Measurements on Ag (chosen to match Debye curve to measured specific heat over a wide temperature range, calorimetric) yield a Debye temperature of 215 K. By experiment, one obtains for Na (low-temperature limit, calorimetric) a Debye temperature of 156 K. Measurements on CaWO4 (tetragonal, Hill average of single-crystal elastic constants, elastic, 293 K) yield a Debye temperature of 349.5 K. By experiment, one obtains for C (Fd-3m, diamond, approximate value) a Debye temperature of 1860 K. Measurements on BN (hexagonal) yield a Debye temperature of 598 K. By experiment, one obtains for V3Ga (calorimetric) a Debye temperature of 302 K. By experiment, one obtains for Mg (calorimetric, 0 K) a Debye temperature of 405 K. Measurements on Pb (film, evaporated layer 0.6-1.6 um thick) yield a Debye temperature of 85 K.